Gap
- Mn₃AlN: 0 eV
- Al0.2Ga0.8Sb: 0.94 eV